Measured properties

In the laboratory, K (isothermal) shows a bulk modulus of 3.2 GPa.
In the laboratory, Fe (P63/mmc, hcp, extrapolated to zero pressure from high-pressure data, 298 K) shows a bulk modulus of 174 GPa.
According to lab measurements, Ir (Fm-3m, fcc, helium pressure medium, to 140 GPa, 300 K) has a bulk modulus of 339 GPa.
According to lab measurements, H2O (ice VII, high-pressure phase, extrapolated to zero pressure, 298 K) has a bulk modulus of 23.7 GPa.
According to lab measurements, Al (adiabatic, 293 K) has a bulk modulus of 76.34 GPa.
In the laboratory, KF (Fm-3m, rocksalt, low-temperature limit) shows a bulk modulus of 34.2 GPa.
In the laboratory, SiO2 (β-quartz, 1000 K) shows a bulk modulus of 70.2 GPa.
According to lab measurements, Ce7Ni3 (isothermal, 298 K) has a bulk modulus of 24.6 GPa.
In the laboratory, S (orthorhombic, Reuss value from single-crystal elastic constants, 293 K) shows a bulk modulus of 17.6 GPa.
In the laboratory, Be3Al2Si6O18 (P6/mcc, beryl, adiabatic, 298 K) shows a bulk modulus of 176 GPa.
In the laboratory, Au (isothermal, from equation-of-state fit, 300 K) shows a bulk modulus of 167 GPa.
In the laboratory, Ta shows a bulk modulus of 196.3 GPa.
According to lab measurements, Si (polycrystal, isotropic aggregate, averaged from measured single-crystal elastic constants, 300 K) has a bulk modulus of 97.9 GPa.
According to lab measurements, HfO2 (powder, high-pressure orthorhombic-II, isothermal, zero-pressure value from 10-26 GPa data, derivative assumed 5) has a bulk modulus of 210 GPa.
In the laboratory, CO2 (I-42d, V (partially collapsed β-cristobalite), EOS fit to 8-65 GPa data) shows a bulk modulus of 136 GPa.
In the laboratory, Bi12GeO20 shows a bulk modulus of 63.3 GPa.
According to lab measurements, FeOOH (Pnma, goethite, fitted with K' = 4.6, 298 K) has a bulk modulus of 140.3 GPa.
In the laboratory, Cu (Fm-3m, fcc, isothermal) shows a bulk modulus of 137.4 GPa.
In the laboratory, Mg1.82Fe0.18SiO4 (wadsleyite (β), adiabatic) shows a bulk modulus of 165.7 GPa.
According to lab measurements, Pb3(PO4)2 (trigonal high-pressure phase, fit to data at 1.8-6 GPa, extrapolated to zero pressure, 298 K) has a bulk modulus of 43.93 GPa.
In the laboratory, TiC shows a bulk modulus of 240.1 GPa.
According to lab measurements, Gd (isothermal, 298 K) has a bulk modulus of 35.479 GPa.
According to lab measurements, LaB6 (200 K) has a bulk modulus of 170 GPa.
According to lab measurements, RbBr (adiabatic) has a bulk modulus of 13.7 GPa.
According to lab measurements, CdTiO3 (perovskite, isotropic aggregate) has a bulk modulus of 212 GPa.
In the laboratory, Pd (from cubic single-crystal elastic constants, 180 K) shows a bulk modulus of 192.4 GPa.
According to lab measurements, RbBr (isothermal, 298 K) has a bulk modulus of 13.24 GPa.
In the laboratory, SiO2 (α-quartz, isothermal, 298 K) shows a bulk modulus of 37.4 GPa.
In the laboratory, Mg0.87Fe0.13SiO3 (Pnma, bridgmanite, Birch-Murnaghan fit, K0' = 4.16) shows a bulk modulus of 243.8 GPa.
In the laboratory, Ti0.720Nb0.201Ta0.046Zr0.033 (Im-3m, β (bcc), composition converted from wt%) shows a bulk modulus of 111.1 GPa.
In the laboratory, Cd shows a bulk modulus of 47 GPa.
According to lab measurements, SnO2 (P42/mnm, cassiterite, rutile type, K' fixed at 4) has a bulk modulus of 224 GPa.